composition, source, band gap [eV]
MgO, measured, 7.83
"CuInS2 (chalcopyrite, approximate value)", measured, 1.5
"SnO (indirect, optical absorption)", measured, 0.7
PbBi2Nb2O9, measured, 2.88
Be0.6Zn0.4O (wurtzite), measured, 5.01
GaSb (300 K), measured, 0.68
"CdGeP2 (I-42d, chalcopyrite)", measured, 1.7
"GaN (2H, 300 K)", measured, 3.39
NaIn5S8, measured, 2.4
CrSiTe3 (indirect), measured, 0.4
"In0.49Ga0.51P (direct, disordered alloy, 298 K)", measured, 1.91
"InN (film, approximate value, MBE-grown single-crystalline epitaxial layers, absorption and photoluminescence)", measured, 0.7
AgGaSe2, measured, 1.69
BiCuSeO, measured, 0.8
CdSe (n-type), measured, 1.75
CaGa2S4 (orthorhombic), measured, 4.2
Ag2Se (approximate), measured, 0.07
"Ga0.5In0.5P (direct, random alloy)", measured, 1.91
"KTaO3 (perovskite, approximate)", measured, 3.5
"CuBr (γ, direct, 0 K)", measured, 3.08
"AlAs (F-43m, zincblende, indirect, 0 K)", measured, 2.3
"BN (zincblende, indirect, 300 K)", measured, 6.4
ZnO, measured, 3.25
"GaN (F-43m, zincblende, 0 K)", measured, 3.28
CuIn0.82Ga0.18Se2, measured, 1.14
GaAs (approximate), measured, 1.43
"ZnS (β, 0 K)", measured, 3.6
InAs (approximate), measured, 0.36
"GaAs (direct, 300 K)", measured, 1.39
"HgIn2S4 (Fd-3m, spinel, direct, optical, 300 K)", measured, 2.0
"AgBr (indirect, optical absorption, 4.2 K)", measured, 2.71
Ti2O3, measured, 0.06